{"formula": "Na3InSb2 (monoclinic)", "source": "measured", "unit cell": "a = 10.285 Å, b = 7.963 Å, c = 16.652 Å"}
{"formula": "K2Mg5Si12O30 (P6/mcc, roedderite-type)", "source": "measured", "unit cell": "a = 10.211 Å, c = 14.152 Å"}
{"formula": "CaMn(SiO4)(OH) (mozartite)", "source": "measured", "unit cell": "a = 5.838 Å, b = 7.224 Å, c = 8.69 Å"}
{"formula": "SiC (6H, 298 K)", "source": "measured", "unit cell": "a = 3.082 Å, c = 15.118 Å"}
{"formula": "Pb2GeS4 (α, monoclinic)", "source": "measured", "unit cell": "a = 7.974 Å"}
{"formula": "SmBa2Cu3O7 (ceramic, orthorhombic YBa2Cu3O7 type)", "source": "measured", "unit cell": "a = 3.85 Å, b = 3.9 Å, c = 11.7 Å"}
{"formula": "SiO2 (polycrystal, quartz, natural mineral in ore)", "source": "measured", "unit cell": "c = 5.411 Å"}
{"formula": "SiC (10H, 300 K)", "source": "measured", "unit cell": "a = 3.079 Å, c = 25.183 Å"}
{"formula": "PbSc0.5667W0.2833Ti0.15O3 (Fm-3m, powder, perovskite, B-site ordered, doubled perovskite cell)", "source": "measured", "unit cell": "a = 8.101 Å"}
{"formula": "SrO2 (I4/mmm, face-centred cell with 4 formula units)", "source": "measured", "unit cell": "a = 5.02 Å, c = 6.55 Å"}
{"formula": "Li (Im-3m, bcc, equilibrium value at absolute zero)", "source": "measured", "unit cell": "a = 3.46 Å"}
{"formula": "Sr2FeMoO6 (I4/mmm, 298 K)", "source": "measured", "unit cell": "a = 5.573 Å, c = 7.908 Å"}